When BaBr2(H2O)2 (monoclinic) is measured, the refractive index is 1.7266.
When Fe3(PO4)2(H2O)8 (at 589 nm, vivianite, middle principal value) is measured, the refractive index is 1.629.
When Al23O27N5 (ceramic, at 589 nm, cubic ALON, 293 K) is measured, the refractive index is 1.793.
When ZnSe (at 10000 nm) is measured, the refractive index is 2.405.
Researchers measured GaSe (at 3390 nm, along c) and found that its refractive index is 2.462.
When Na2Si2O5 (at 589 nm, orthorhombic, lower of two listed indices) is measured, the refractive index is 1.5.
When CoSO4(H2O)7 (at 589 nm, bieberite, greatest principal value) is measured, the refractive index is 1.4885.
Researchers measured Ca5Si6O16(OH)2(H2O)4 (C2221, at 589 nm, tobermorite, biaxial negative sample, greatest principal value) and found that its refractive index is 1.567.
When Na2HPO4 (at 589 nm, nahpoite, greatest principal value) is measured, the refractive index is 1.505.
When NH4H2PO4 (at 532 nm, along c) is measured, the refractive index is 1.482.
When KFe3(SO4)2(OH)6 (at 589 nm, jarosite, along c, 298 K) is measured, the refractive index is 1.715.
Researchers measured Na2K8(SO4)5 (at 589 nm, aphthitalite, in the basal plane) and found that its refractive index is 1.4935.
When PbSiO3 (at 589 nm, monoclinic, least principal value) is measured, the refractive index is 1.947.
When TiO2 (P42/mnm, at 589 nm, rutile, typical value, in the basal plane) is measured, the refractive index is 2.616.
Researchers measured FeSO4(H2O)7 (at 589 nm, melanterite, pure artificial, middle principal value) and found that its refractive index is 1.4782.
Researchers measured BaAl12O19 (P63/mmc, at 589 nm, β-alumina, along c) and found that its refractive index is 1.694.